Laboratory data

Researchers measured Re3Cl9(H2O)13 and found that its unit cell is a = 11.252 Å, b = 16.303 Å, c = 13.788 Å.

When Sn2P2S6 (monoclinic, first modification) is measured, the unit cell is b = 7.493 Å.

When Na3Cs3Si36Al12O96(H2O)73 (Im-3m, zeolite rho (RHO), hydrated) is measured, the unit cell is a = 15.031 Å.

Researchers measured Cd2.53Mg0.47(PO4)2 (β-Zn3(PO4)2 type) and found that its unit cell is a = 9.118 Å, b = 10.24 Å, c = 8.224 Å.

When Ca3Fe2Si3O12 (Ia-3d, garnet, 298 K) is measured, the unit cell is a = 12.048 Å.

Researchers measured Pb14As3.20Sb2.80S23 (jordanite, monoclinic) and found that its unit cell is a = 8.955 Å, b = 31.923 Å, c = 8.494 Å.

Researchers measured Al0.32Ga0.68As and found that its unit cell is a = 5.658 Å.

Researchers measured SrLu2Se4 (CaFe2O4 type) and found that its unit cell is b = 14.67 Å, c = 4.06 Å.

When Nd2Fe17C2.5 (R-3m, Th2Zn17 type, C content approximate, 298 K) is measured, the unit cell is a = 8.79 Å, c = 12.6 Å.

When BaI2 (PbCl2 type) is measured, the unit cell is a = 5.27 Å, b = 8.86 Å.

When Li2MnO3 (monoclinic C2/m) is measured, the unit cell is a = 4.926 Å, b = 8.527 Å, c = 5.028 Å.

Researchers measured SiO2 (low cristobalite) and found that its unit cell is a = 4.97 Å, c = 6.93 Å.

Researchers measured HFe3Al2(PO4)4F(H2O)18 (mcauslanite) and found that its unit cell is a = 10.055 Å, b = 11.568 Å, c = 6.888 Å.

Researchers measured PbUF6 (P-3c1, LaF3 type) and found that its unit cell is a = 7.245 Å, c = 7.355 Å.

Researchers measured Ba5MnCr2F18 (tetragonal) and found that its unit cell is a = 20.558 Å, c = 15.422 Å.

When KEuS2 (R-3m, α-NaFeO2 type) is measured, the unit cell is a = 4.093 Å.

Researchers measured Ta (293 K) and found that its unit cell is a = 3.303 Å.

Researchers measured MoN1.17 (Fm-3m, film, B1, epitaxial on ferrite, excess nitrogen) and found that its unit cell is a = 4.244 Å.

When Gd2(SO3)3(H2O)3 (triclinic) is measured, the unit cell is a = 9.525 Å, b = 8.77 Å, c = 6.604 Å.

When Sn (Fd-3m, α, gray (diamond structure), 298 K) is measured, the unit cell is a = 6.48 Å.

Researchers measured Nd2Fe13Co4 (R-3m, Th2Zn17 type) and found that its unit cell is a = 8.56 Å, c = 12.507 Å.

Researchers measured PtCu (Fm-3m, A1) and found that its unit cell is a = 3.777 Å.

When Bi2Se3 (polycrystal, monoclinic P2_1/m, metastable (quenched from 7.7 GPa)) is measured, the unit cell is a = 12.25 Å, b = 4.106 Å, c = 11.49 Å.

Researchers measured KH2AsO4 (H2_2 type) and found that its unit cell is a = 7.63 Å, c = 7.13 Å.

Researchers measured Cu5FeS4 (bornite, orthorhombic, natural twinned crystals) and found that its unit cell is a = 21.9 Å, b = 21.9 Å, c = 10.95 Å.

When Ni5P4 (P63mc, Ni5P4 type, annealed at 700 C, with NiP2) is measured, the unit cell is c = 10.986 Å.

Researchers measured K2Zn(H2O)6(SeO4)2 and found that its unit cell is a = 9.212 Å, b = 12.391 Å, c = 6.278 Å.

When In3Fe3CuO10 (R-3m, (3,1)-type) is measured, the unit cell is a = 3.343 Å, c = 61.81 Å.

When Na15.15Ca0.6Al16.33Si31.65O96(H2O)16 (I41/acd, analcime) is measured, the unit cell is a = 13.721 Å, c = 13.735 Å.

When NdOF (Fm-3m, fluorite type) is measured, the unit cell is a = 5.595 Å.

Researchers measured Pd4Sb3 (ungavaite) and found that its unit cell is a = 7.739 Å, c = 24.145 Å.

Researchers measured RuAsTe (arsenopyrite type, 298 K) and found that its unit cell is b = 6.3 Å.